Reported measurements

By experiment, one obtains for SmF2 (Fm-3m, fluorite) a melting point of 1417 °C.
Measurements on Ag2S (Ag2S-I) yield a melting point of 838 °C.
By experiment, one obtains for K2WO4 a melting point of 922 °C.
Measurements on P3N3Cl6 (cyclic trimer) yield a melting point of 114 °C.
Measurements on Mo (monofilament, along fibre) yield a melting point of 2620 °C.
Measurements on UB2 yield a melting point of 2400 °C.
By experiment, one obtains for Sb2Se3 (Pnma, orthorhombic) a melting point of 611 °C.
By experiment, one obtains for Rb2WO4 a melting point of 955 °C.